By experiment, one obtains for Y (hexagonal, adiabatic, 298 K) an elastic constant C13 of 21 GPa. Measurements on Ca10(PO4)6(OH)2 (hydroxyapatite, 298 K) yield an elastic constant C13 of 69 GPa. By experiment, one obtains for Al2SiO5 (andalusite, 298 K) an elastic constant C13 of 116 GPa. By experiment, one obtains for SiO2 (α-quartz, constant electric field, 298 K) an elastic constant C13 of 11.9 GPa. Measurements on Si (literature standard; sample axes, axes 1 and 2 not cube axes) yield an elastic constant C13 of 63.9 GPa. Measurements on Ti (hexagonal, 623 K) yield an elastic constant C13 of 69.1 GPa. Measurements on Co (P63/mmc, hcp, 373 K) yield an elastic constant C13 of 101.4 GPa. By experiment, one obtains for La3Ga5SiO14 (langasite) an elastic constant C13 of 89 GPa. By experiment, one obtains for BaTiO3 (tetragonal, constant electric field) an elastic constant C13 of 123 GPa. Measurements on KB5O8(H2O)4 (293 K) yield an elastic constant C13 of 17.4 GPa. By experiment, one obtains for TiO2 (P42/mnm, rutile, 298 K) an elastic constant C13 of 149.57 GPa. By experiment, one obtains for MgSiO3 (R-3, ilmenite structure, 298 K) an elastic constant C13 of 70 GPa.